Measured properties

## VF5
Experimental results
melting point: 292.7 K